InSb (density-of-states, 300 K) was studied experimentally, and its hole mass equals 0.438 m_e.